Experimental results

Mg2Sn (adiabatic, 298 K) was studied experimentally, and its bulk modulus equals 42 GPa. GaAs (average of literature values, 300 K) was studied experimentally, and its bulk modulus equals 76 GPa. ZnAl2O4 (Fd-3m, gahnite, adiabatic, natural crystal) was studied experimentally, and its bulk modulus equals 209 GPa. CaF2 (cubic, from single-crystal elastic constants, 100 K) was studied experimentally, and its bulk modulus equals 93 GPa. MgO (Fm-3m, periclase, adiabatic) was studied experimentally, and its bulk modulus equals 163 GPa. N2 (P63/mmc, β, adiabatic, 60 K) was studied experimentally, and its bulk modulus equals 1.1 GPa. As measured, C (Fd-3m, diamond, isothermal, Reuss, from equation of state, 298 K) is found to have a bulk modulus of 444 GPa. As measured, Mg3Al2Si3O12 (pyrope, adiabatic) is found to have a bulk modulus of 177 GPa. As measured, Ca3Al2(SiO4)3 (Ia-3d, grossular garnet, isothermal, from adiabatic modulus, 600 K) is found to have a bulk modulus of 160 GPa. Fe2SiO4 (Pnma, fayalite) was studied experimentally, and its bulk modulus equals 138 GPa. Pb (Fm-3m, fcc) was studied experimentally, and its bulk modulus equals 43 GPa. Mg2SiO4 (adiabatic, 1200 K) was studied experimentally, and its bulk modulus equals 113 GPa. As measured, W (isotropic average from single-crystal elastic constants, 473 K) is found to have a bulk modulus of 307 GPa. As measured, W is found to have a bulk modulus of 304 GPa. Al2BeO4 (Pnma, chrysoberyl (olivine structure), isothermal, K' fixed at 4, natural crystal, 300 K) was studied experimentally, and its bulk modulus equals 242 GPa. Au (298 K) was studied experimentally, and its bulk modulus equals 160 GPa. CoAs3 (Im-3, skutterudite) was studied experimentally, and its bulk modulus equals 101 GPa. As measured, CsBr is found to have a bulk modulus of 16 GPa. As measured, Al5BO9 (ceramic, 99% dense) is found to have a bulk modulus of 148 GPa. As measured, Fe2SiO4 (fayalite, 298 K) is found to have a bulk modulus of 126 GPa. As measured, Ce0.6Lu0.4O1.8 (Fm-3m, powder, fluorite) is found to have a bulk modulus of 170 GPa. TbMnO3 (Pnma, orthorhombic, Birch-Murnaghan fit, K0' free, 298 K) was studied experimentally, and its bulk modulus equals 188 GPa. Mg3Al2Si3O12 (pyrope, garnet, isothermal, Birch-Murnaghan fit with K0' = 1.6, 298 K) was studied experimentally, and its bulk modulus equals 172 GPa. CsI (Pm-3m, CsCl structure, from equation-of-state fit) was studied experimentally, and its bulk modulus equals 12 GPa. Ta2N was studied experimentally, and its bulk modulus equals 360 GPa. Fe (140 K) was studied experimentally, and its bulk modulus equals 171 GPa. As measured, MgSiO3 (akimotoite, adiabatic) is found to have a bulk modulus of 212 GPa. TiN (cubic) was studied experimentally, and its bulk modulus equals 292 GPa. As measured, Mn3Al2Si3O12 (Ia-3d, garnet, isothermal, Hill average from single-crystal constants, 298 K) is found to have a bulk modulus of 171 GPa. As measured, Al2O3 (ceramic, cutting tool ceramic) is found to have a bulk modulus of 243 GPa. As measured, AgCl (from elastic constants, 295 K) is found to have a bulk modulus of 43 GPa. KBr (Fm-3m, rock salt, isothermal, from single-crystal constants, 293 K) was studied experimentally, and its bulk modulus equals 14 GPa.